By experiment, one obtains for SiC (P63mc, 6H, donor, tentative identification, thermal activation energy, for V) a defect level below the conduction band of 1.53 eV.
By experiment, one obtains for SiC (P63mc, 6H, acceptor, V4+/V3+, approximate, for V) a defect level below the conduction band of 0.85 eV.
Measurements on Ge (recombination level at dislocations, for dislocation) yield a defect level below the conduction band of 0.22 eV.
Measurements on CdTe (deep donor, Cl-doped crystals, tentative assignment, for Te antisite on Cd) yield a defect level below the conduction band of 0.75 eV.
By experiment, one obtains for Si (donor, photo-ionization continuum onset, approximate, for P, 20 K) a defect level below the conduction band of 0.045 eV.
Measurements on Sr(SCN)2 (2+ ground state, optical photoionization threshold, approximate, for Eu, 20 K) yield a defect level below the conduction band of 2.7 eV.
Measurements on Si (acceptor, approximate, for divacancy-oxygen complex) yield a defect level below the conduction band of 0.2 eV.
Measurements on Si (single acceptor (0/-), interstitial Ti, for Ti) yield a defect level below the conduction band of 0.09 eV.
By experiment, one obtains for SiC (film, 6H, tentative assignment, one of inequivalent sites, N-doped epitaxial layer, irradiated or implanted, for Si vacancy) a defect level below the conduction band of 0.62 eV.
By experiment, one obtains for Y2O3 (3+ ground state, optical photoionization threshold, approximate, for Tb, 298 K) a defect level below the conduction band of 4.3 eV.
Measurements on Si (acceptor, 0/-, for interstitial boron) yield a defect level below the conduction band of 0.45 eV.
By experiment, one obtains for ZnO (acceptor, for Ag) a defect level below the conduction band of 0.23 eV.
Measurements on GaAs (midgap donor, thermal ionization energy, DLTS value corrected for capture activation, for EL2 native defect) yield a defect level below the conduction band of 0.75 eV.
Measurements on Si (Fd-3m, diamond structure, donor, approximate, for P) yield a defect level below the conduction band of 0.045 eV.
By experiment, one obtains for GaAs (midgap electron trap, one of two charge states of the same Ti center, for Ti) a defect level below the conduction band of 1 eV.
By experiment, one obtains for BN (cubic, donor, activation energy from resistance slope, for Si, 298 to 873 K) a defect level below the conduction band of 0.24 eV.